Q: What hole mobility has been measured for CrSi2 (film, 4e+19 carriers per cm³, p-type, polycrystalline film, Hall, 298 K)?
A: 10 cm²/(V s).

Q: What hole mobility has been measured for ZnTe (film, 1.7e+18 carriers per cm³, zincblende, polycrystalline, 2 at.% Cu, annealed 400 C, Hall, 298 K)?
A: 13 cm²/(V s).

Task: give the experimental result for GaN (film, 3e+17 carriers per cm³, p-type, Mg-doped, annealed in N2 at 800 C or above, Hall).
Answer: hole mobility 10 cm²/(V s)

Q: What hole mobility has been measured for ZnO (film, 2.3e+18 carriers per cm³, Al-N co-doped p-type, spray pyrolysis film, Hall)?
A: 0.94 cm²/(V s).